Reported measurements

- W2B5: microindentation hardness (experimental) 26.46 GPa